Table 6. Forbidden gap of some solids
Material	$E_g$ (eV)
AgCd2GaSe4	1.7
Ag2BaSnSe4	1.42
Ag2SrGeS4	1.73
AgIO4	1.69